compound	elastic constant C13 (measured) [GPa]
SnF2 (monoclinic, Cartesian axes 1 along a, 2 along b, 293 K)	5.28
Bi2Mn4O10 (mullite-type, 298 K)	157
CdSe (P63mc, B4 (α-ZnS type), 298 K)	39.26
Mg (298 K)	21.44
SiC (P63mc, 4H, 300 K)	52
Y	20
(PbMg0.3333Nb0.6667O3)0.67(PbTiO3)0.33 (poled, small signal)	102
Co2SiO4 (400 K)	103.6
Co (P63/mmc, hcp, 73 K)	101.9
NbO2 (293 K)	171
NH3SO3 (orthorhombic, 293 K)	14.87
PbMoO4 (293 K)	50.7
AlPO4 (berlinite, approximately constant field)	13.1
SiO2 (α-quartz, isothermal, constant electric field, 298 K)	11.66
NaMgF3 (orthorhombic perovskite, 298 K)	45
Ga2O3 (β, 298 K)	152